Laboratory data

(Eu0.6667Ce0.3333)4(La0.3333Ba0.3333Sr0.3333)4Cu6O16 (ceramic, 4:4:6 phase, diamagnetic onset, annealed in 3 atm O2) by measurement -> superconducting temperature 28.5 K
ZrGe2 (Cmcm, ZrSi2 type, oC12) by measurement -> superconducting temperature 0.3 K
Ga (ordinary bulk form) by measurement -> superconducting temperature 1.1 K
TlBa2Ca2Cu3O8 (Tl-1223) by measurement -> superconducting temperature 110 K
NbN0.75C0.25 by measurement -> superconducting temperature 17.8 K
C (1.8e+21 carriers per cm³, diamond, heavily boron-doped, p-type) by measurement -> superconducting temperature 4.5 K
Bi2Sr2CaCu2O8 (polycrystal, 2212, zero resistance, oxide layer on Ag tape, quenched from 870 C) by measurement -> superconducting temperature 89 K
Mo2C (β, hexagonal) by measurement -> superconducting temperature 2.78 K
YBa2Cu3O7 (slightly oxygen-deficient, O7-d; nominal value) by measurement -> superconducting temperature 90 K
YBa2Cu3O6.64 (approximate, enriched in 63Cu) by measurement -> superconducting temperature 60 K
Tl2Ba2CuO6 (onset) by measurement -> superconducting temperature 90 K
La1.85Sr0.15CuO4 (maximum over Sr content, x about 0.15) by measurement -> superconducting temperature 38 K
RhBi3 by measurement -> superconducting temperature 3.2 K
TiN (Fm-3m, B1) by measurement -> superconducting temperature 4.86 K
U0.965Th0.035Be13 (upper of two transitions) by measurement -> superconducting temperature 0.6 K
Pb0.4Tl0.6 by measurement -> superconducting temperature 4.7 K
Y0.2La0.2Sm0.2Dy0.2Er0.2Ba2Cu3O7 (polycrystal, oxygen content 7-δ, nominal composition) by measurement -> superconducting temperature 92 K
Pd2Sn (Pnma, C37 (Co2Si type)) by measurement -> superconducting temperature 0.41 K
TlBa2Ca3Cu4O11 (1234) by measurement -> superconducting temperature 114 K
Ta by measurement -> superconducting temperature 4.2 K
Tl2Ba2Ca2Cu3O10 (I4/mmm, ceramic, 2223, zero resistance, nominal composition) by measurement -> superconducting temperature 116 K
YBa2Cu3O7 (film, c-axis film on (100) YSZ) by measurement -> superconducting temperature 90 K
Nb3Se4 (hexagonal) by measurement -> superconducting temperature 1.61 K
LaO0.925F0.075FeAs (polycrystal) by measurement -> superconducting temperature 22 K
TmNi2B2C by measurement -> superconducting temperature 10.8 K
LaAg by measurement -> superconducting temperature 0.94 K
Hf21Nb25Ti15V15Zr24 (Im-3m) by measurement -> superconducting temperature 5.3 K
NbO (NaCl structure) by measurement -> superconducting temperature 1.25 K
Zr3Rh (amorphous) by measurement -> superconducting temperature 4.4 K
YBa2Cu3O7 (film, zero resistance, compressively strained epitaxial film on Y2O3(100)) by measurement -> superconducting temperature 86.2 K
Mo6S6Br2 (PbMo6S8 type, approximate) by measurement -> superconducting temperature 13.8 K
NbN (Fm-3m, film, δ, 25 nm film directly on silicon wafer, approximate) by measurement -> superconducting temperature 11.5 K